Reported measurements

[experimental] U(Co0.5Cu0.5)2Ge2 (I4/mmm, ThCr2Si2 type, for U-(Co,Cu)): bond length = 3.213 Å
[experimental] LiBr (for Li-Br): bond length = 2.75 Å
[experimental] KFeS2 (mC16, for K-S): bond length = 3.31 Å
[experimental] CsSnI3 (for Sn-I): bond length = 3.11 Å
[experimental] CeCd2 (hP3-CeCd2 type, for Ce-Ce): bond length = 3.45 Å
[experimental] K2Cr2O7 (triclinic, bridging Cr-O bonds, for Cr-O): bond length = 1.79 Å
[experimental] Cu6Si6O18(H2O)6 (dioptase, four square planar bonds, for Cu-O): bond length = 1.96 Å
[experimental] Mo (bcc, for Mo-Mo): bond length = 2.73 Å
[experimental] AgAuCl4 (C2/c, for Au-Cl): bond length = 2.28 Å
[experimental] SrCr2O7 (P42/nmc, Cr(2), bridging O, for Cr-O): bond length = 1.75 Å
[experimental] SbF3 (short bonds in crystal structure, for Sb-F): bond length = 1.92 Å
[experimental] Mn2O3 (Ia-3, bixbyite, Mn(1) site, six equal, for Mn-O): bond length = 2.021 Å
[experimental] Ti (P63/mmc, hcp, for Ti-Ti, 293 K): bond length = 2.92 Å
[experimental] Bi2Te3 (R-3m, tellurobismutite, to outer anion sheet, for Bi-Te): bond length = 3.07 Å
[experimental] CsReCl4 (metal-metal bond in Re3 cluster, for Re-Re): bond length = 2.48 Å
[experimental] Hg (rhombohedral, for Hg-Hg): bond length = 3.006 Å
[experimental] MgO (for Mg-O): bond length = 2.11 Å
[experimental] (NH4)2PO3F(H2O) (one of three inequivalent P-O bonds, for P-O): bond length = 1.508 Å
[experimental] Ge (for Ge-Ge): bond length = 2.44 Å
[experimental] Cl (orthorhombic, measured below 0 C, for Cl-Cl): bond length = 1.98 Å
[experimental] In2MgO4 (spinel, for In-O): bond length = 2.25 Å
[experimental] Ba1.14Mo8O16 (Mo1-O3 edge, distorted cluster, for Mo-O): bond length = 1.931 Å
[experimental] K2Mo8O16 (Mo(2)-O(1'), regular clusters, for Mo-O): bond length = 2.062 Å
[experimental] Br (orthorhombic, measured below 0 C, for Br-Br): bond length = 2.27 Å